Reported measurements

Q: What activation energy of diffusion has been measured for Nb0.35U0.65 (polycrystal, for U, 1323 to 1493 K)?
A: 53 kcal/mol.

Task: give the experimental result for Ag (polycrystal, for Tl, 917 to 1074 K).
Answer: activation energy of diffusion 38 kcal/mol

Q: What activation energy of diffusion has been measured for Co0.49Ni0.51 (polycrystal, paramagnetic region, for Ni, 1173 to 1463 K)?
A: 61 kcal/mol.

Task: give the experimental result for Ti0.9Nb0.1 (for Fe, 1123 to 1573 K).
Answer: activation energy of diffusion 35 kcal/mol